Laboratory data

Experiment gives La0.8Sr0.2Al0.8Ti0.2O3 (ceramic, at 10 GHz) a static permittivity of 27.
Experiment gives TiO2 (P42/mnm, rutile, along a, 1000 K) a static permittivity of 58.
Experiments find that CaCO3 (1 to 10 kHz, in the basal plane, 293 K) has a static permittivity of 8.5.
Experiment gives PbZr0.45Ti0.47Ni0.027Sb0.054O3 (ceramic, poled, eps33 at constant stress) a static permittivity of 2050.
Experiments find that Ca0.8Li0.1Nd0.1TiO3 (ceramic, at microwave (GHz) frequency) has a static permittivity of 134.
Experiment gives GdTiTaO6 (ceramic, microwave frequency) a static permittivity of 40.
Experiment gives SiO2 (quartz, microwave frequency, in the basal plane) a static permittivity of 4.4.
Experiment gives MnNb2O6 (at 5 to 500 kHz, along a, 298 K) a static permittivity of 17.
Experiments find that Ag3AsS3 (R3c, proustite, constant strain (clamped), along a) has a static permittivity of 20.
Experiment gives Bi3NbO7 (ceramic, cubic fluorite, at microwave frequency) a static permittivity of 100.
Experiment gives KSr2Nb5O15 (tetragonal tungsten bronze, polydomain, at 15 kHz, along c, 295 K) a static permittivity of 900.
Experiments find that Nd3Ga5O12 (ceramic, at 13.8 GHz) has a static permittivity of 12.